Reported measurements

By experiment, one obtains for GeS2 (amorphous, glass, approximate) an optical gap of 3.2 eV.
By experiment, one obtains for Zn0.98Mg0.02O (film, 86 and 149 nm thick films, Tauc plot) an optical gap of 3.31 eV.
By experiment, one obtains for SiC (8H, excitonic gap) an optical gap of 2.86 eV.
By experiment, one obtains for ZnO (film, direct, annealed at 473 K, Tauc plot) an optical gap of 3.3 eV.